Experimental results

| composition | Vickers hardness [GPa], experimental |
|---|---|
| Si3N4 (ceramic, hot-pressed at 1600 C, mostly α with some β, glassy phase, load over projected area) | 20.6 |
| TiB2 (hexagonal, load 0.05 kgf) | 34 |
| Al6Si2O13 (ceramic, mullite, HV30, hot-pressed at 1600 C) | 8.3 |
| EuB6 | 22.55 |
| LaB6 (load 2.94 N) | 19.8 |
| SiC (ceramic, 0.5 wt% B4C-2 wt% C additive, hot pressed 2100 C, mostly 6H) | 25.7 |
| Si3N4 (Fd-3m, spinel) | 43 |
| Al | 0.35 |
| Cr2GeC (polycrystal) | 2.5 |
| KCl (mean of three loads, largest crystal face) | 0.101 |
| Ti3SiC2 (steady state at high load) | 4 |
| Cr2O3 (hexagonal) | 23 |
| SiC (ceramic, 6H with 29% 4H, hot pressed at 2200 C with 0.5 wt% B4C and 2 wt% C, density 3.20 g/cm3, 298 K) | 25.6 |
| ZrN (ceramic) | 15 |
| Mo | 2.3 |
| KH2PO4 (tetragonal, third-harmonic (tripler) cut plane, 0.1 N load, indenter diagonal along [100], hardest direction, 298 K) | 1.51 |